Laboratory data

When Na (heat of sublimation at 298 K, 298 K) is measured, the cohesive energy is 1.12 eV per atom.
Researchers measured SrF2 and found that its cohesive energy is 5.28 eV per atom.
When Ga (heat of sublimation) is measured, the cohesive energy is 2.82 eV per atom.
Researchers measured Ni (sublimation energy) and found that its cohesive energy is 4.41 eV per atom.